## NaMnTe2 (P3m1, X-ray density)
Experimental results
density: 4.1 g/cm³